Experimental results

As measured, Mg1.6Fe0.4SiO4 (Pnma, olivine (α), mean over 350-700 K, from heat capacity, calorimetric, 350 to 700 K) is found to have a Debye temperature of 885 K.

C (graphite, low-temperature limit, calorimetric) was studied experimentally, and its Debye temperature equals 420 K.

ZnTe (F-43m, zinc blende, elastic) was studied experimentally, and its Debye temperature equals 225 K.

Ce (α, calorimetric) was studied experimentally, and its Debye temperature equals 179 K.